Experimental results

Experiments find that ZnAl2O4 (Fd-3m, ceramic, spinel, at microwave frequencies, sintered at 1450 C for 4 h) has a static permittivity of 8.5. Experiments find that Ba2Ti9O20 (ceramic, approximate, microwave frequency) has a static permittivity of 40. Experiment gives ZnO (P63mc, wurtzite) a static permittivity of 8.2. Experiment gives KH2PO4 (at 10 kHz, along a, 298 K) a static permittivity of 44.3.